[measured] U (α, 298 K): thermal conductivity = 22 W/(m K)
[measured] Ba0.92Ca0.08TiO3 (ceramic, 95 wt% BaTiO3, 5 wt% CaTiO3): thermal conductivity = 3.5 W/(m K)
[measured] Ta (Im-3m, bcc, 298 K): thermal conductivity = 56 W/(m K)
[measured] Co (273 K): thermal conductivity = 105 W/(m K)
[measured] Ta (273 to 373 K): thermal conductivity = 54 W/(m K)
[measured] SiO2 (along c, 80 K): thermal conductivity = 60 W/(m K)
[measured] In (173 K): thermal conductivity = 92 W/(m K)
[measured] Al2O3 (ceramic, sintered, not fully dense, 1072 K): thermal conductivity = 7.1 W/(m K)
[measured] LiSrAlF6 (Cr-doped laser crystal, along a, 298 K): thermal conductivity = 3 W/(m K)
[measured] Si (4e+15 carriers per cm³, p-type, B-doped, 77 K): thermal conductivity = 1500 W/(m K)
[measured] Mg (99.97% pure, 373 K): thermal conductivity = 167 W/(m K)
[measured] Cu0.686Zn0.314 (approximate, composition converted from wt%, 194 K): thermal conductivity = 92 W/(m K)